{"formula": "K2Ti6O13 (whiskers, tensile modulus along whisker axis)", "source": "measured", "Young's modulus [GPa]": 280}
{"formula": "MgAl2O4 (ceramic, sintered, 5% porosity)", "source": "measured", "Young's modulus [GPa]": 238}
{"formula": "Al2O3 (ceramic, 99.5% purity, 3.9 g/cm3, grain size 6 um)", "source": "measured", "Young's modulus [GPa]": 370}
{"formula": "Pd80Si20 (amorphous)", "source": "measured", "Young's modulus [GPa]": 88}